Experiments find that Al2O3 (ceramic, commercial grade AD-995, 298 K) has a Young's modulus of 372 GPa.
Experiments find that Al (polycrystal, rolled) has a Young's modulus of 68 GPa.
Experiment gives Cs a Young's modulus of 1.7 GPa.
Experiments find that Si ((110) face, face is wafer orientation) has a Young's modulus of 169 GPa.
Experiment gives Au (along [111]) a Young's modulus of 114 GPa.
Experiment gives NaCl (halite) a Young's modulus of 38.3 GPa.
Experiments find that Al2O3 (ceramic, 99.5% Al2O3, 3.90 g/cm3) has a Young's modulus of 390 GPa.
Experiment gives Fe71Al28Cr1 a Young's modulus of 140 GPa.
Experiment gives Cu (298 K) a Young's modulus of 113 GPa.
Experiments find that Al (polycrystal, 293 K) has a Young's modulus of 71 GPa.
Experiment gives Sn (I41/amd, polycrystal, β (white)) a Young's modulus of 55 GPa.
Experiments find that Au (Fm-3m, fcc, 293 K) has a Young's modulus of 77.9 GPa.
Experiments find that NiAl has a Young's modulus of 170 GPa.
Experiments find that Si3N4 (film) has a Young's modulus of 260 GPa.
Experiments find that Cd (polycrystal, drawn) has a Young's modulus of 53.2 GPa.
Experiment gives As (R-3m, α-As) a Young's modulus of 22 GPa.
Experiment gives BaF2 (surface modulus of uncoated optical substrate) a Young's modulus of 66.03 GPa.
Experiment gives Mg2Al4Si5O18 (ceramic, cordierite) a Young's modulus of 120 GPa.
Experiments find that Al (bulk) has a Young's modulus of 70 GPa.
Experiments find that Pt (99.9% purity, 1173 K) has a Young's modulus of 126 GPa.
Experiments find that Ir (quasi-isotropic, 298 K) has a Young's modulus of 556.74 GPa.
Experiment gives SiC a Young's modulus of 424 GPa.
Experiment gives SiC (F-43m, ceramic, beta, sintered) a Young's modulus of 410 GPa.
Experiments find that SiC (film, polycrystalline) has a Young's modulus of 426 GPa.
Experiment gives Al (film) a Young's modulus of 74.6 GPa.
Experiments find that B4C (whisker, along its length) has a Young's modulus of 483 GPa.
Experiment gives TaC0.994 (ceramic, hot-pressed, 15% porosity, adjusted to zero porosity, 298 K) a Young's modulus of 538 GPa.
Experiment gives SiC (ceramic, dense, about 5% porosity) a Young's modulus of 470 GPa.
Experiment gives W (polycrystal, bcc, ultrafine-grained, from bulk, high-pressure torsion at 300 C) a Young's modulus of 394 GPa.
Experiment gives Co0.4849Al0.5131 (Pm-3m, polycrystal, B2, 298 K) a Young's modulus of 293 GPa.
Experiment gives Al2O3 (ceramic, commercial 99% alumina) a Young's modulus of 390 GPa.
Experiments find that Tb (293 K) has a Young's modulus of 57.5 GPa.